formula & method & refractive index \\
\hline
Pb2(UO2)3O2(PO4)2(H2O)5 (P21/m, at 589 nm, dumontite, least principal value) & experiment & 1.88 \\
SiO2 (amorphous, film, at 600 nm, 66.4 nm film grown on Si, Sellmeier fit) & experiment & 1.475 \\
CaAl2Si6O16(H2O)4 (at 589 nm, yugawaralite, greatest principal value) & experiment & 1.504 \\
AlO(OH) (at 589 nm, greatest principal value) & experiment & 1.75 \\